Experimental results

When Fe2(OH)2(SO4)2(H2O)7 (P-1, hohmannite) is measured, the density is 2.3 g/cm³. Researchers measured Ir (fcc, 293 K) and found that its density is 22 g/cm³. When Zn3N2 (cubic) is measured, the density is 6.2 g/cm³. When XeF6 (phase III, monoclinic) is measured, the density is 3.8 g/cm³. When Al2O3 (specific gravity, approximate) is measured, the density is 4 g/cm³. Researchers measured ZnAl2O4 and found that its density is 4.6 g/cm³. When Co (cast, highest observed) is measured, the density is 8.9 g/cm³. When GaPO4 (trigonal (quartz form)) is measured, the density is 3.5 g/cm³. Researchers measured BeO (given as specific gravity) and found that its density is 3 g/cm³. Researchers measured Mg12Si4O19(OH)2 (P21/c, phase B, from X-ray cell) and found that its density is 3.4 g/cm³. When Al (commercial purity, 99.6% Al) is measured, the density is 2.7 g/cm³. Researchers measured KAlH4 (experimental density, tetragonal) and found that its density is 1.3 g/cm³. Researchers measured K2Mg2(SO4)3 (langbeinite) and found that its density is 2.8 g/cm³. When Xe (Fm-3m, fcc) is measured, the density is 3.5 g/cm³. Researchers measured PuO2 (Fm-3m, CaF2 type) and found that its density is 11 g/cm³. When SrTiO3 (printed as specific gravity) is measured, the density is 5.1 g/cm³. When AgFe2S3 (sternbergite) is measured, the density is 4.2 g/cm³. Researchers measured AgO (298 K) and found that its density is 7.5 g/cm³. When Pt0.899Ir0.101 (298 K) is measured, the density is 22 g/cm³. When NH4CdPO4(H2O) (orthorhombic) is measured, the density is 3.1 g/cm³. Researchers measured Al2SiO5 (P-1, kyanite) and found that its density is 3.7 g/cm³. Researchers measured Ni (commercial purity, annealed sheet) and found that its density is 8.9 g/cm³. When In (293 K) is measured, the density is 7.3 g/cm³. When MnS (γ, red, hexagonal) is measured, the density is 3.3 g/cm³.